formula, source, bond length [Å]
"SrSnO3 (Pm-3m, perovskite, for Sr-O)", measured, 2.85
Hg2(BrO3)2 (for Hg-Hg), measured, 2.507
"Yb5As3 (P63/mcm, powder, Mn5Si3 type, Yb-rich composition, for Yb-As)", measured, 2.894
"Al5BO9 (mean over BO3 triangle, for B-O, 873 K)", measured, 1.377